{"formula": "UN (cubic, theoretical density)", "source": "measured", "density [g/cm³]": 14}